Reported measurements

[experimental] SnS2 (2H): unit cell = a = 3.65 Å, c = 5.89 Å